Reported measurements

Task: give the experimental result for Co2SiO4 (Fd-3m, gamma (spinel), mean of four bonds, tetrahedral Si site, for Si-O).
Answer: bond length 1.646 Å

Q: What bond length has been measured for Ni56Nb44 (amorphous, for Nb-Nb)?
A: 3.02 Å.

Task: give the experimental result for Fe0.9Cu0.1NbO4 (P2/c, polycrystal, monoclinic, nominal composition, for Nb-O, 298 K).
Answer: bond length 1.83 Å

Task: give the experimental result for K2PbCo(NO2)6 (for Co-N).
Answer: bond length 2.024 Å

Q: What bond length has been measured for Be3N2 (Ia-3, α, bixbyite, mean over 4 neighbours, for Be-N)?
A: 1.74 Å.

Task: give the experimental result for YBa2Cu3O6.91 (Pmmm, orthorhombic, Cu(2)-O(2), in CuO2 sheet along b, for Cu-O).
Answer: bond length 1.958 Å

Task: give the experimental result for Ni56Nb44 (amorphous, for Ni-Ni).
Answer: bond length 2.48 Å

Task: give the experimental result for CeO (Fm-3m, NaCl type (B1), for Ce-O).
Answer: bond length 2.54 Å

Q: What bond length has been measured for Bi12GeO20 (mean over nearest 5 O, for Bi-O)?
A: 2.36 Å.

Task: give the experimental result for Hg (rhombohedral, shorter of two distances, listed as at melting point, for Hg-Hg).
Answer: bond length 3.01 Å

Q: What bond length has been measured for Ge (Fd-3m, diamond, for Ge-Ge, 293 K)?
A: 2.449 Å.

Task: give the experimental result for ZrO2 (monoclinic, bond IId of ZrO7 polyhedron, for Zr-O).
Answer: bond length 2.285 Å

Task: give the experimental result for I2 (intramolecular, for I-I).
Answer: bond length 2.72 Å

Task: give the experimental result for YBa2Cu3O7 (Pmmm, Cu(1)-O(1), chain, for Cu-O).
Answer: bond length 1.94 Å

Task: give the experimental result for In2Se3 (α', rhombohedral 15-layer, octahedral In, for In-Se).
Answer: bond length 2.87 Å

Q: What bond length has been measured for KLaP4O12 (P21, α, mean over coordination polyhedron, for La-O)?
A: 2.5 Å.

Task: give the experimental result for AlAs (for Al-As).
Answer: bond length 2.451 Å

Q: What bond length has been measured for EuF2 (CaF2 type, for Eu-F)?
A: 2.53 Å.

Q: What bond length has been measured for K2ReCl6 (for Re-Cl)?
A: 2.354 Å.

Q: What bond length has been measured for Fe (Fm-3m, γ, fcc, for Fe-Fe, 1663 K)?
A: 2.607 Å.

Q: What bond length has been measured for HgI2 (α, for Hg-I)?
A: 2.78 Å.

Q: What bond length has been measured for KNbO3 (Pm-3m, perovskite, for Nb-O)?
A: 2.01 Å.

Q: What bond length has been measured for RbGe2In0.5As3.5 (Ge(1)/In(1)-As(2), metal site half Ge half In, for Ge-As)?
A: 2.483 Å.

Task: give the experimental result for Li2Sb (short distance in distorted Sb chain, alternating with 356 pm, for Sb-Sb).
Answer: bond length 2.97 Å